Researchers measured Li6.5La3Sn1.5Ta0.5O12 (Ia-3d, ceramic, cubic garnet type, total conductivity, over 90% dense, for Li) and found that its activation energy of ionic conduction is 0.45 eV.